- Cu (film, electroplated): Young's modulus (measured) 98.1 GPa
- Cd (maximum over directions, in the basal plane): Young's modulus (measured) 81.4 GPa
- Be (293 K): Young's modulus (measured) 296 GPa
- Mo2C ((2-1-10) face, cph (L'_3), average on plane, accurate to about 10%): Young's modulus (measured) 385.4 GPa
- Al2O3 (ceramic, 99.9% purity): Young's modulus (measured) 380 GPa
- SiC (ceramic, commercial sintered ceramic, density 3.1 g/cm3): Young's modulus (measured) 410 GPa
- Al2Cu: Young's modulus (measured) 103 GPa
- Mo (293 K): Young's modulus (measured) 334 GPa
- LaB6 (derived from measured elastic constants, along [100], 300 K): Young's modulus (measured) 451.8 GPa
- Ni (annealed bulk; value depends on magnetisation state, 300 K): Young's modulus (measured) 221 GPa
- GaP (F-43m, zincblende, on (111) plane, along in (111) plane): Young's modulus (measured) 144 GPa
- Mg (bulk reference value, conventional grain size): Young's modulus (measured) 41 GPa
- SiC (α, whisker): Young's modulus (measured) 485 GPa
- Be (commercial wire, typical value): Young's modulus (measured) 310 GPa
- SiO2 (amorphous, 293 K): Young's modulus (measured) 68.9 GPa
- Ag (fcc, 298 K): Young's modulus (measured) 81.6 GPa